Values from experiment

Researchers measured BaTi2(Sb0.65Bi0.35)2O (broad transition, entropy-conservation midpoint) and found that its superconducting temperature is 1.4 K.
When U0.9Zr0.1Be13 (approximate value) is measured, the superconducting temperature is 0.07 K.
Researchers measured Y0.98Pr0.02Ba2Cu3O7 (Pmmm, polycrystal, resistive onset, oxygen content 7-δ) and found that its superconducting temperature is 92 K.
When Bi (amorphous) is measured, the superconducting temperature is 6.1 K.
Researchers measured YBa1.3Sr0.7Cu3O6.948 and found that its superconducting temperature is 83 K.
When Tl2Ba2CuO6 (tetragonal) is measured, the superconducting temperature is 90 K.
When HgBa2Ca2Cu3O8 (oxygen content printed as O8-x) is measured, the superconducting temperature is 135 K.
Researchers measured YBa2Cu3O7 (oxygen deficiency close to zero) and found that its superconducting temperature is 90 K.
When Pd2As is measured, the superconducting temperature is 0.6 K.
Researchers measured La1.92Sr0.08CuO4 (oxygen content 4+delta) and found that its superconducting temperature is 20 K.
When Zr (hcp) is measured, the superconducting temperature is 0.61 K.
When YBa2Cu3O7 (film, onset, ink-jet printed tracks on SrTiO3, BaCuOx impurity, resistivity not fully zero) is measured, the superconducting temperature is 89 K.